The band gap is 1.7 eV for Gd2SnSe5 and 0.17 eV for Cu2HgSnSe4.